As measured, ZrO2 is found to have a linear thermal expansion coefficient of 9 10⁻⁶/K.

LiB3O5 (along b, 973 K) was studied experimentally, and its linear thermal expansion coefficient equals 8.7 10⁻⁶/K.

As measured, Al2(MoO4)3 (above the phase transition, bulk dilatometric value) is found to have a linear thermal expansion coefficient of -2.8 10⁻⁶/K.

As measured, BAs (298 K) is found to have a linear thermal expansion coefficient of 3.6 10⁻⁶/K.

Al2O3 (ceramic, commercial sintered alumina, >99.5 wt% Al2O3, 293 to 1273 K) was studied experimentally, and its linear thermal expansion coefficient equals 8.5 10⁻⁶/K.

Lu2SiO5 (monoclinic C, along c) was studied experimentally, and its linear thermal expansion coefficient equals 7.4 10⁻⁶/K.

SiO2 (amorphous, fused silica, 99.5 wt% SiO2) was studied experimentally, and its linear thermal expansion coefficient equals 0.55 10⁻⁶/K.

Sb (mean up to 100 C) was studied experimentally, and its linear thermal expansion coefficient equals 9.8 10⁻⁶/K.

As measured, BeO (ceramic, mean, 273 to 1273 K) is found to have a linear thermal expansion coefficient of 9 10⁻⁶/K.

KNbO3 (along a, 273 to 383 K) was studied experimentally, and its linear thermal expansion coefficient equals 5 10⁻⁶/K.

As measured, Mg (polycrystal, extruded, 0.047% porosity) is found to have a linear thermal expansion coefficient of 29 10⁻⁶/K.

Al2SiO5 (kyanite) was studied experimentally, and its linear thermal expansion coefficient equals 9.2 10⁻⁶/K.

Y2Mo3O12 (powder, along c) was studied experimentally, and its linear thermal expansion coefficient equals -9.5 10⁻⁶/K.

Cd (distorted hexagonal, 293 K) was studied experimentally, and its linear thermal expansion coefficient equals 31 10⁻⁶/K.

As measured, MoSi2 (polycrystal, 298 to 1273 K) is found to have a linear thermal expansion coefficient of 8.5 10⁻⁶/K.

C (Fd-3m, diamond, 293 K) was studied experimentally, and its linear thermal expansion coefficient equals 0.88 10⁻⁶/K.

SiO2 (amorphous, fused silica, 273 to 573 K) was studied experimentally, and its linear thermal expansion coefficient equals 0.56 10⁻⁶/K.

As measured, SiC (300 K) is found to have a linear thermal expansion coefficient of 2.8 10⁻⁶/K.

As measured, UN (295 to 1875 K) is found to have a linear thermal expansion coefficient of 10 10⁻⁶/K.

As measured, Cd (P63/mmc, hcp, 200 K) is found to have a linear thermal expansion coefficient of 30 10⁻⁶/K.

As measured, Zn (along c, 133 to 173 K) is found to have a linear thermal expansion coefficient of 66 10⁻⁶/K.

As measured, RbI (20 K) is found to have a linear thermal expansion coefficient of 6 10⁻⁶/K.

CoSi (293 to 1073 K) was studied experimentally, and its linear thermal expansion coefficient equals 11 10⁻⁶/K.

As measured, AlSb (100 K) is found to have a linear thermal expansion coefficient of 0.49 10⁻⁶/K.